{"formula": "TiC (ceramic, liquid metal, from contact angle and surface tension, with Al, 1173 K)", "source": "experimental", "work of adhesion [J/m²]": 1.4}
{"formula": "SiC (ceramic, liquid metal, hot-pressed SiC, with Fe, 1873 K)", "source": "experimental", "work of adhesion [J/m²]": 2.3}
{"formula": "C (diamond, liquid alloy, with Cu0.9963Cr0.0037, 1423 K)", "source": "experimental", "work of adhesion [J/m²]": 2.4}
{"formula": "Al2O3 (R-3c, (0001) face, α, solid metal particles, with Fe)", "source": "experimental", "work of adhesion [J/m²]": 1.1}
{"formula": "MgO (liquid metal, with Cu, 1423 K)", "source": "experimental", "work of adhesion [J/m²]": 0.41}